Reported measurements

Task: give the experimental result for SiC (P63mc, (0001) face, 4H, Si face, zero-field barrier, with Au).
Answer: Schottky barrier for electrons 1.73 eV

Task: give the experimental result for Si (n-type, with Pd).
Answer: Schottky barrier for electrons 0.81 eV

Task: give the experimental result for SiC (P63mc, (0001) face, 6H, n-type, Si-face, contact annealed at 600 C, with Al).
Answer: Schottky barrier for electrons 1.12 eV

Q: What Schottky barrier for electrons has been measured for ZnO (film, 1e+16 carriers per cm³, n-type, a-plane epitaxial film, ideality factor 1.50, with Ag)?
A: 0.84 eV.

Q: What Schottky barrier for electrons has been measured for Si (with W, 300 K)?
A: 0.67 eV.

Q: What Schottky barrier for electrons has been measured for GaN (film, Si-doped, MBE, ex situ contact, ideality factor 1.9, with Pd)?
A: 0.9 eV.

Task: give the experimental result for SiC (P63mc, (0001) face, 4H, n-type, annealed 500 C 30 min, with TiW).
Answer: Schottky barrier for electrons 1.19 eV

Q: What Schottky barrier for electrons has been measured for GaN (n-type, with Au)?
A: 0.84 eV.

Task: give the experimental result for Si (n-type, with Cr).
Answer: Schottky barrier for electrons 0.58 eV

Task: give the experimental result for SiO2 (amorphous, film, approximate, stoichiometric SiO2, with Al).
Answer: Schottky barrier for electrons 3.2 eV

Task: give the experimental result for GaN (n-type, chemically cleaned, air-exposed, with Au).
Answer: Schottky barrier for electrons 1.03 eV

Task: give the experimental result for GaAs (vacuum-cleaved surface, with Cu, 298 K).
Answer: Schottky barrier for electrons 0.87 eV

Q: What Schottky barrier for electrons has been measured for CdTe (low-resistivity n-type, with Ag)?
A: 0.65 eV.

Task: give the experimental result for GaAs (tungsten nitride WNx MESFET gate, 673 K).
Answer: Schottky barrier for electrons 0.55 eV

Q: What Schottky barrier for electrons has been measured for ZnO (film, apparent barrier, ideality factor 2.15, MBE film on p-Si, with Au, 298 K)?
A: 0.6 eV.

Q: What Schottky barrier for electrons has been measured for Si ((100) face, epitaxial (100) silicide, tentatively 6-fold interface, with NiSi2)?
A: 0.4 eV.

Task: give the experimental result for SiC (P63mc, 4H, n-type, unannealed contact, with Ni).
Answer: Schottky barrier for electrons 1.45 eV

Task: give the experimental result for GaAs (effective barrier, n-type, direct contact without SiN interlayer, with Er).
Answer: Schottky barrier for electrons 0.73 eV

Task: give the experimental result for In0.53Ga0.47As (with Ti).
Answer: Schottky barrier for electrons 0.15 eV

Task: give the experimental result for SiC (n-type, with Au, 300 K).
Answer: Schottky barrier for electrons 1.95 eV

Q: What Schottky barrier for electrons has been measured for Si ((111) face, n-type Si, polycrystalline metal, UHV cleaved, influenced by cleavage steps, with Ga, 80 K)?
A: 0.72 eV.

Task: give the experimental result for InP ((100) face, n-type, chemically etched surface, with Pd, 300 K).
Answer: Schottky barrier for electrons 0.45 eV

Q: What Schottky barrier for electrons has been measured for SiC (P63mc, 4H, n-type, with Ni, 300 K)?
A: 1.63 eV.

Task: give the experimental result for GaAs ((001) face, as-deposited contact, with Ni).
Answer: Schottky barrier for electrons 0.76 eV

Q: What Schottky barrier for electrons has been measured for SiO2 (amorphous, film, metal Fermi level to SiO2 conduction band edge, MOS structure, with Al)?
A: 3.2 eV.

Q: What Schottky barrier for electrons has been measured for GaAs (2e+17 carriers per cm³, n-type, Ti/Pt/Au contact, cleaned in open air, ideality 1.02, with Ti)?
A: 0.78 eV.

Task: give the experimental result for GaAs ((100) face, n-type, 1.5 A Se interlayer, with Al).
Answer: Schottky barrier for electrons 0.52 eV

Q: What Schottky barrier for electrons has been measured for SiC (P63mc, 4H, n-type, typical height, with Au)?
A: 1.73 eV.

Task: give the experimental result for InP (n-type, with Al, 300 K).
Answer: Schottky barrier for electrons 0.52 eV

Q: What Schottky barrier for electrons has been measured for GaAs ((100) face, n-type, with Mn)?
A: 0.81 eV.

Task: give the experimental result for Ga2O3 (film, with Ni).
Answer: Schottky barrier for electrons 1.13 eV

Task: give the experimental result for SiC (P63mc, 4H, approximate typical value, n-type, with Ti).
Answer: Schottky barrier for electrons 1.2 eV